Measured properties

Q: What elastic constant C11 has been measured for CuZn?
A: 129.1 GPa.

Task: give the experimental result for ZrN (Fm-3m, rock salt).
Answer: elastic constant C11 471 GPa

Task: give the experimental result for SrTiO3 (Pm-3m, cubic perovskite, 295 K).
Answer: elastic constant C11 317.6 GPa

Task: give the experimental result for CuCl (nantokite).
Answer: elastic constant C11 45.4 GPa